Values from experiment

When Mo0.3SiV2.7 (Pm-3n, A15) is measured, the superconducting temperature is 11.7 K. When YBa2Cu3O7 (film, zero resistance, 56 nm c-axis film on YSZ) is measured, the superconducting temperature is 86 K. Researchers measured Cu50Sn50 (amorphous, metallic glass) and found that its superconducting temperature is 3 K. Researchers measured LuRh4B4 (P42/nmc, CeCo4B4 type) and found that its superconducting temperature is 11.7 K. Researchers measured EuRbFe4As4 (P4/mmm, polycrystal, 1144-type, approximate onset of diamagnetism) and found that its superconducting temperature is 36 K. When Ti0.85Tc0.15 (Im-3m, polycrystal, bcc, as-cast) is measured, the superconducting temperature is 1.74 K. When Be0.957Re0.043 (cubic, Be22Re type) is measured, the superconducting temperature is 9.62 K. Researchers measured La1.8Sr0.2CuO4 (powder) and found that its superconducting temperature is 33.9 K. Researchers measured RuSr2YCu2O8 (Ru-1212, approximate, sample dependent) and found that its superconducting temperature is 45 K. Researchers measured Nb0.99Ta0.01 and found that its superconducting temperature is 8.8 K. Researchers measured V3Si (cubic) and found that its superconducting temperature is 17.1 K. When Nb3Ge (Pm-3n, film, A-15, highest value, sputtered onto hot substrate) is measured, the superconducting temperature is 23 K. When Tl2Ba2CaCu2O8 (2212) is measured, the superconducting temperature is 100 K. When Pb (zero magnetic field) is measured, the superconducting temperature is 7.196 K. When Cu2Mo6S8 is measured, the superconducting temperature is 10.6 K. Researchers measured Yb0.1Tm0.9Ni2B2C and found that its superconducting temperature is 4.9 K.